Experimental results

Experiments find that Ni1.68Co0.32Mn1.28Ga0.72 (tetragonal, at 5 T, martensitic state, 5 K) has a saturation moment per atom of 0.51 μB.

Experiment gives Co (P63/mmc, hcp) a saturation moment per atom of 1.7 μB.

Experiment gives MnAs a saturation moment per atom of 1.7 μB.

Experiments find that Y3Sc0.25Fe4.75O12 (garnet) has a saturation moment per atom of 0.3 μB.

Experiments find that Co2TaAl (at 4.2 or 5 K) has a saturation moment per atom of 0.38 μB.

Experiments find that NiFe2O4 (Fd-3m, inverse spinel, 0 K) has a saturation moment per atom of 0.31 μB.

Experiments find that La0.9Sr0.1MnO3 (4.2 K) has a saturation moment per atom of 0.72 μB.

Experiment gives MnFeCrO4 (spinel) a saturation moment per atom of 0.036 μB.

Experiments find that ThCu3Mn4O12 (Im-3, perovskite-like) has a saturation moment per atom of 0.45 μB.

Experiment gives Dy (0 K) a saturation moment per atom of 10 μB.

Experiments find that Sn0.95Co0.05O2 (film, printed per Co atom; magnetism possibly defect-related) has a saturation moment per atom of 0.12 μB.

Experiment gives Co21Ge2B6 (Fm-3m, tau (Cr23C6 type), per Co atom, extrapolated to 0 K and infinite field) a saturation moment per atom of 0.41 μB.